{"formula": "Ni(OH)2 (bulk)", "source": "lab-measured", "magnetic order": "antiferromagnetic"}
{"formula": "BiFeO3 (R3c, rhombohedrally distorted perovskite, G-type)", "source": "lab-measured", "magnetic order": "antiferromagnetic"}
{"formula": "Ni83P17 (amorphous, electrodeposited, weak ferromagnet)", "source": "lab-measured", "magnetic order": "ferromagnetic"}
{"formula": "Eu0.9Sr0.1S0.5Se0.5", "source": "lab-measured", "magnetic order": "ferromagnetic"}
{"formula": "PrCo2Si2 (tetragonal, below 9 K)", "source": "lab-measured", "magnetic order": "antiferromagnetic"}
{"formula": "MnCO3 (with weak spontaneous magnetization)", "source": "lab-measured", "magnetic order": "antiferromagnetic"}
{"formula": "Fe79P13B8 (amorphous, splat-cooled foil, nominal composition)", "source": "lab-measured", "magnetic order": "ferromagnetic"}
{"formula": "IrF6", "source": "lab-measured", "magnetic order": "antiferromagnetic"}
{"formula": "Y2.75Ce0.25Fe4.75Co0.25O12 (film, garnet, 298 K)", "source": "lab-measured", "magnetic order": "ferrimagnetic"}
{"formula": "Pr0.7Ca0.2Sr0.1MnO3 (powder)", "source": "lab-measured", "magnetic order": "ferromagnetic"}
{"formula": "Ca0.85Sr0.15CuO2 (powder)", "source": "lab-measured", "magnetic order": "antiferromagnetic"}
{"formula": "GdZn (Pm-3m, CsCl type)", "source": "lab-measured", "magnetic order": "ferromagnetic"}